Table 5. Band-gap energy of some solids
Material	E_g (eV)
AgLu	0
Cs2AgTlCl6	1.96
Cs2BiAgBr6	2.19
Cs2AgTlBr6	0.95
AgGaGe2Se6	2.15
AgAlTe2	2.27